Laboratory data

CdS (P63mc, wurtzite, under 4 atm vapour pressure) was studied experimentally, and its melting point equals 1743 K.

YAu (Pm-3m, B2) was studied experimentally, and its melting point equals 1873 K.

As measured, SrO (Fm-3m, NaCl type) is found to have a melting point of 2804 K.

As measured, Al2O3 is found to have a melting point of 2324 K.

As measured, CuCl (P63mc, wurtzite) is found to have a melting point of 703 K.

SF6 was studied experimentally, and its melting point equals 223 K.

Pt (fcc) was studied experimentally, and its melting point equals 2028 K.

As measured, AgCl is found to have a melting point of 724 K.

Ce (SOL-D) was studied experimentally, and its melting point equals 1071 K.

As measured, AlFe3 is found to have a melting point of 1723 K.

Si4O3Br10 was studied experimentally, and its melting point equals 182 K.

As measured, Ta2C is found to have a melting point of 3670 K.